Measured properties

[experimental] Zr (α, for S, 870 to 1080 K): activation energy of diffusion = 185 kJ/mol
[experimental] Ta (for H, 133 to 250 K): activation energy of diffusion = 4 kJ/mol
[experimental] Fe (α, for Be, 1073 to 1773 K): activation energy of diffusion = 228 kJ/mol
[experimental] SrO (for Sr, 1473 to 1673 K): activation energy of diffusion = 268 kJ/mol
[experimental] Fe (bcc, for N): activation energy of diffusion = 77 kJ/mol
[experimental] Fe0.859Si0.141 (for Fe, 1173 to 1373 K): activation energy of diffusion = 228 kJ/mol
[experimental] Zr (β, for Cu, 1173 to 1290 K): activation energy of diffusion = 155 kJ/mol
[experimental] NaCl (for Ni, 900 to 1020 K): activation energy of diffusion = 125 kJ/mol
[experimental] Fe0.9789V0.0211 (polycrystal, α, for Fe, 1373 to 1573 K): activation energy of diffusion = 258 kJ/mol
[experimental] Fe (Fm-3m, γ (fcc), for Mn): activation energy of diffusion = 278 kJ/mol
[experimental] Fe (α, interstitial diffusion, for C): activation energy of diffusion = 88 kJ/mol
[experimental] Zr (β, chemical diffusion, 0.39 at% Sn, for Sn, 1373 to 1573 K): activation energy of diffusion = 151 kJ/mol
[experimental] Al (for Cu): activation energy of diffusion = 142 kJ/mol
[experimental] Al0.517Li0.483 (polycrystal, for Li, 300 to 368 K): activation energy of diffusion = 12 kJ/mol
[experimental] U (polycrystal, γ, for Ni, 1059 to 1313 K): activation energy of diffusion = 66 kJ/mol
[experimental] Mo (chemical diffusion, for N, 1573 to 2273 K): activation energy of diffusion = 109 kJ/mol